Experimental results

Be (α, hcp, for H, 473 to 1273 K) | experimental | activation energy of diffusion 0.19 eV
GaSb (residual activity, for Sb, 933 to 973 K) | experimental | activation energy of diffusion 3.5 eV
GaAs (for Zn) | experimental | activation energy of diffusion 2.5 eV
SiO2 (amorphous, film, ion implanted, O2 ambient, for As) | experimental | activation energy of diffusion 3.7 eV